Laboratory data

Experiment gives Ce a bulk modulus of 19.8 GPa.
Experiments find that RbI (300 K) has a bulk modulus of 11.1 GPa.
Experiments find that MgO (periclase, Vinet equation of state, 300 K) has a bulk modulus of 160 GPa.
Experiments find that I2 (298 K) has a bulk modulus of 13.6 GPa.